Reported measurements

According to lab measurements, Be3Al2Si6O18 (P6/mcc, beryl, 298 K) has an elastic constant C33 of 283.4 GPa.
In the laboratory, Sc (P63/mmc, α, close-packed hexagonal, 300 K) shows an elastic constant C33 of 105.1 GPa.
According to lab measurements, NH4H2AsO4 has an elastic constant C33 of 30.2 GPa.
In the laboratory, Mg shows an elastic constant C33 of 58.7 GPa.
In the laboratory, SiO2 (low-temperature quartz, constant electric field, 298 K) shows an elastic constant C33 of 107.1 GPa.
According to lab measurements, Bi (trigonal, 295 K) has an elastic constant C33 of 38.2 GPa.
According to lab measurements, CaSO4 (anhydrite, 298 K) has an elastic constant C33 of 112 GPa.
In the laboratory, SiO2 (β, hexagonal, adiabatic, high-temperature phase) shows an elastic constant C33 of 110 GPa.
In the laboratory, BaTiO3 (tetragonal, 298 K) shows an elastic constant C33 of 148 GPa.
According to lab measurements, Hf (α, adiabatic, 298 K) has an elastic constant C33 of 196.9 GPa.
According to lab measurements, AlN (P63mc, film, wurtzite, epitaxial film) has an elastic constant C33 of 395 GPa.
In the laboratory, AlN (P63mc, film, wurtzite, c-axis oriented, sputtered on Pt/Si) shows an elastic constant C33 of 420 GPa.
According to lab measurements, SiO2 (β-quartz, 853 K) has an elastic constant C33 of 110.4 GPa.
According to lab measurements, Al2O3 (trigonal (-3m)) has an elastic constant C33 of 498 GPa.
According to lab measurements, PbMoO4 (tetragonal) has an elastic constant C33 of 91.7 GPa.
According to lab measurements, In (300 K) has an elastic constant C33 of 45.15 GPa.
According to lab measurements, BaSO4 (barite, 308 K) has an elastic constant C33 of 111.38 GPa.
According to lab measurements, C (graphite, highly oriented pyrolytic graphite, fast-neutron irradiated) has an elastic constant C33 of 35 GPa.
According to lab measurements, Fe2SiO4 (fayalite (olivine), 298 K) has an elastic constant C33 of 232 GPa.
According to lab measurements, Zr (P63/mmc, α (hcp), adiabatic, 298 K) has an elastic constant C33 of 165.17 GPa.
In the laboratory, KH2PO4 (tetragonal) shows an elastic constant C33 of 56 GPa.
According to lab measurements, Sr4KLiNb10O30 (293 K) has an elastic constant C33 of 194 GPa.
According to lab measurements, CaSO4(H2O)2 (gypsum) has an elastic constant C33 of 50.2 GPa.
According to lab measurements, Fe2SiO4 (fayalite, 500 K) has an elastic constant C33 of 225.9 GPa.
In the laboratory, Li2GeO3 (orthorhombic, 293 K) shows an elastic constant C33 of 150 GPa.
In the laboratory, TeO2 (paratellurite, constant electric field) shows an elastic constant C33 of 106 GPa.
In the laboratory, Er (hexagonal, 298 K) shows an elastic constant C33 of 84.7 GPa.
According to lab measurements, Ga2O3 (β, 298 K) has an elastic constant C33 of 346 GPa.
In the laboratory, Y (P63/mmc, hcp, 400 K) shows an elastic constant C33 of 76.4 GPa.
According to lab measurements, As (trigonal, 298 K) has an elastic constant C33 of 58.7 GPa.
In the laboratory, KH2PO4 (KDP type) shows an elastic constant C33 of 56.4 GPa.
In the laboratory, Sc shows an elastic constant C33 of 107 GPa.